When HgS (black, cubic) is measured, the melting point is 820 °C. Researchers measured SeF4 and found that its melting point is -9.5 °C. When Hf3Si2 is measured, the melting point is 2460 °C. Researchers measured LiPO3 (congruent) and found that its melting point is 665 °C. Researchers measured ZrS2 and found that its melting point is 1550 °C. When FeCl3 (layer structure) is measured, the melting point is 308 °C. Researchers measured K4CdCl6 and found that its melting point is 464 °C. When K (approximate) is measured, the melting point is 62 °C. Researchers measured Ba(NbO3)2 and found that its melting point is 1455 °C. When La3Ga5SiO14 (langasite, approximate) is measured, the melting point is 1470 °C. When SnBr4 is measured, the melting point is 33 °C. When Rb2S4 is measured, the melting point is 160 °C. When PbGeO3 (congruent) is measured, the melting point is 795 °C. Researchers measured CdBr2 and found that its melting point is 583 °C. Researchers measured AlCl3 (under pressure, above its listed boiling point) and found that its melting point is 192 °C. When Pd is measured, the melting point is 1551 °C.